[experimental] Bi0.36Pb0.64Sc0.36Ti0.64O3: static permittivity = 1000